Values from experiment

## Ge20Sn10Se55Sb15 (amorphous, film, Tauc plot)
Experimental results
optical gap: 1.4 eV

## GeTe2 (film, annealed at 160 °C, partly crystallised, Tauc plot)
Experimental results
optical gap: 0.8 eV

## ZnO (P63mc, film, wurtzite, c-axis oriented on amorphous substrate, UV-VIS spectroscopy)
Experimental results
optical gap: 3.3 eV

## MnO (Fm-3m, rocksalt, UV absorption, 300 K)
Experimental results
optical gap: 3.6 eV

## ZnS (approximate optical threshold, optical absorption, 298 K)
Experimental results
optical gap: 3.6 eV

## Ta2O5 (amorphous, film, approximate, slightly substoichiometric film with sub-gap absorption tail, ellipsometry)
Experimental results
optical gap: 4.2 eV

## Zn0.99Co0.01O (P63mc, film, wurtzite, sol-gel dip-coated, 1 at.% Co, annealed at 450 C, optical absorption)
Experimental results
optical gap: 3.2 eV

## Sb2S3 (Pnma, film, stibnite, polycrystalline, annealed at 300 °C in nitrogen, direct-transition Tauc plot, Tauc plot)
Experimental results
optical gap: 1.7 eV

## Si (amorphous, film, unhydrogenated)
Experimental results
optical gap: 1.3 eV

## Zn0.99Ni0.01O (P63mc, powder, wurtzite, direct, calcined at 1100 C, UV absorption)
Experimental results
optical gap: 2.9 eV

## Si3N4 (amorphous, film, approximate value, membrane)
Experimental results
optical gap: 5.0 eV

## CaNbO2N (powder, diffuse reflectance onset)
Experimental results
optical gap: 1.9 eV

## ZrS3 (P21/m, ZrSe3 type, diffuse reflectance spectroscopy)
Experimental results
optical gap: 1.9 eV

## CdS (film, cubic (zincblende), chemical bath deposited on glass, annealed in N2 at 400 C, optical transmission and reflection, 298 K)
Experimental results
optical gap: 2.4 eV

## Si (amorphous, film, hydrogenated a-Si:H, 12-13 at.% H, hot-wire CVD at 250 C)
Experimental results
optical gap: 1.8 eV

## In2O3 (film, direct allowed, 74.3 nm thick, O2 pressure 19E-5 mbar, annealed at 400 C, Tauc plot)
Experimental results
optical gap: 3.7 eV